Laboratory data

Experiments find that CaO (polycrystal, 273 K) has a Poisson's ratio of 0.22. Experiments find that ZnO (polycrystal, hexagonal, isotropic average from single-crystal data, 293 K) has a Poisson's ratio of 0.358. Experiments find that Si3N4 (ceramic, hot pressed, 99 to 100% dense) has a Poisson's ratio of 0.27. Experiment gives Si3N4 (ceramic, sintered) a Poisson's ratio of 0.24. Experiments find that Zn (hcp) has a Poisson's ratio of 0.25. Experiment gives Si3N4 (ceramic, hot-pressed, 0% open porosity) a Poisson's ratio of 0.26. Experiments find that SiO2 (amorphous, film, thermal oxide) has a Poisson's ratio of 0.17. Experiments find that Fe (approximate value) has a Poisson's ratio of 0.27.